[measured] Al2Si4O10(OH)2 (pyrophyllite, natural mineral, typical average): density = 2.84 g/cm³
[measured] Ca6Al2(OH)12(CO3)3(H2O)26 (carbonate ettringite, X-ray density): density = 1.76 g/cm³
[measured] K2EuSiSe5 (monoclinic, calculated from X-ray cell, 171 K): density = 4.236 g/cm³
[measured] Mg3SiO4F2 (Pnma, norbergite, 298 K): density = 3.194 g/cm³
[measured] Na2CaPO4F (nacaphite, X-ray density from cell): density = 2.88 g/cm³
[measured] CsBr (Tl-activated scintillator): density = 4.44 g/cm³
[measured] K2CaU6O20(H2O)9 (Cmmm, agrinierite, calculated from X-ray cell): density = 5.62 g/cm³
[measured] MgO (Fm-3m, periclase, theoretical (X-ray) density): density = 3.581 g/cm³
[measured] Fe (polycrystal, tube 1): density = 7.82 g/cm³
[measured] Bi0.85Yb0.15FeO3 (ceramic, rhombohedral perovskite, X-ray density, nominal composition): density = 8.24 g/cm³
[measured] CaMgSi2O6 (diopside, natural crystal, about 6% Fe): density = 3.266 g/cm³
[measured] SiO2 (tridymite): density = 2.3 g/cm³
[measured] Cu5GdS4 (hexagonal Cu5RTe4 type): density = 5.2 g/cm³
[measured] Nb2C (P-3m1, Mo2C type): density = 7.85 g/cm³
[measured] Cu2EuGeSe4 (orthorhombic, calculated from X-ray cell): density = 5.9 g/cm³
[measured] Tl2Cl3 (specific gravity): density = 5.9 g/cm³
[measured] LaIn3S6 (Pbam, orthorhombic, directly measured density): density = 4.1 g/cm³
[measured] As40S57Se3 (amorphous): density = 3.28 g/cm³
[measured] LiAlSi2O6 (C2/c, spodumene): density = 3.15 g/cm³
[measured] Ca3Fe2(OH)8.64(SiO4)0.84 (Ia-3d, hydroandradite, X-ray density): density = 3.03 g/cm³
[measured] CaF2 (298 K): density = 3.181 g/cm³
[measured] Ca9.5(SiO4)(PO4)3(SO4)2F2 (hexagonal): density = 3.1 g/cm³
[measured] Ge (cubic): density = 5.36 g/cm³
[measured] Mg3Al3N5 (hexagonal): density = 3.05 g/cm³
[measured] Ag (solid at the melting point): density = 9.7 g/cm³
[measured] B(OH)3 (sassolite): density = 1.48 g/cm³
[measured] MgSiO3 (enstatite, at STP): density = 3.194 g/cm³
[measured] SiO2 (Fd-3m, β-cristobalite, 573 K): density = 2.205 g/cm³
[measured] NiPtBr6(H2O)6: density = 3.715 g/cm³
[measured] Mg (initial density of shock samples): density = 1.74 g/cm³
[measured] AgNO3 (298 K): density = 4.35 g/cm³
[measured] W (initial density of shock samples): density = 19.224 g/cm³